When CuInSe2 (I-42d, chalcopyrite, from measured transition energies via quasicubic model, 300 K) is measured, the spin-orbit splitting of the valence band is 0.23 eV.
When CdGeP2 (I-42d, chalcopyrite, from observed transition splittings, crystal field separated) is measured, the spin-orbit splitting of the valence band is 0.11 eV.
When GaAs (p-type) is measured, the spin-orbit splitting of the valence band is 0.35 eV.
When AgInTe2 (I-42d, chalcopyrite, from measured transition energies via quasicubic model, 300 K) is measured, the spin-orbit splitting of the valence band is 0.74 eV.
When ZnSiAs2 (I-42d, 300 K) is measured, the spin-orbit splitting of the valence band is 0.29 eV.
When GaSb (F-43m, zincblende, 0 K) is measured, the spin-orbit splitting of the valence band is 0.82 eV.
Researchers measured AgI and found that its spin-orbit splitting of the valence band is 0.84 eV.
When CdSiP2 (I-42d, chalcopyrite, 300 K) is measured, the spin-orbit splitting of the valence band is 0.07 eV.
When ZnTe (cubic, 4.2 K) is measured, the spin-orbit splitting of the valence band is 0.91 eV.
Researchers measured GaSb and found that its spin-orbit splitting of the valence band is 0.75 eV.
When InAs (300 K) is measured, the spin-orbit splitting of the valence band is 0.38 eV.
Researchers measured CuGaTe2 (I-42d, chalcopyrite, from interband transitions, quasi-cubic model) and found that its spin-orbit splitting of the valence band is 0.6 eV.
Researchers measured LiBr and found that its spin-orbit splitting of the valence band is 0.48 eV.
Researchers measured Ge (p-type, extrapolated to k = 0) and found that its spin-orbit splitting of the valence band is 0.28 eV.
Researchers measured GaP0.78As0.22 (film, single-crystal epitaxial film, 300 K) and found that its spin-orbit splitting of the valence band is 0.17 eV.
When Ge (298 K) is measured, the spin-orbit splitting of the valence band is 0.3 eV.
Researchers measured InP (F-43m, zincblende, low temperature) and found that its spin-orbit splitting of the valence band is 0.11 eV.